Laboratory data

RbHSO4 (along a, 100 K) by measurement -> linear thermal expansion coefficient 50 10⁻⁶/K
MgTiO3 (along a) by measurement -> linear thermal expansion coefficient 9.4 10⁻⁶/K
BaZr0.1Ce0.7Y0.2O3 (perovskite, oxygen-deficient (O3-delta), in air, 873 to 1173 K) by measurement -> linear thermal expansion coefficient 11.3 10⁻⁶/K
Nb2AsC (along c) by measurement -> linear thermal expansion coefficient 10.6 10⁻⁶/K